Rb₃Bi₂Br₉ is a semiconductor. Its gap is about 2.62 eV. The accepted value for the gap of Cs₂LiYBr₆ is about 5.7 eV.